Values from experiment

compound, source, Schottky barrier for electrons [eV]
"SiC (P63mc, 6H, n-type, with Au, 300 K)", measured, 1.1
"Si (chemically prepared surface, with Au, 300 K)", measured, 0.8
"SiC (P63mc, 6H, ex-situ measurement, with Cr)", measured, 1.1
"GaAs (n-type, amorphous alloy contact, as-sputtered, with Ir58Ta42)", measured, 0.64
"GaAs (n-type, chemically etched, unannealed, hydrogenated in 0.5 atm H2, with Pd, 298 K)", measured, 0.79
"InP ((110) face, n-type, clean UHV-cleaved surface, with Cu)", measured, 0.49
"GaAs ((100) face, n-type, clean surface, with Bi)", measured, 0.79
"Si (n-type, highest reported value, with GdSi2)", measured, 0.37
"CdSe (n-type, with Au, 300 K)", measured, 0.7
"GaAs (vacuum-cleaved surface, with Al, 298 K)", measured, 0.8
"GaAs ((100) face, n-type, with Ag)", measured, 0.9
"GaP (n-type, with Pt, 300 K)", measured, 1.5
"Si ((111) face, type A orientation of epitaxial NiSi2, with NiSi2)", measured, 0.64
"GaAs ((110) face, n-type, chemically etched surface, with Sn, 300 K)", measured, 0.67
"GaAs (n-type, approximate, nearly independent of gate metal, with Al)", measured, 0.8
"ZnO (n-type, with In, 300 K)", measured, 0.3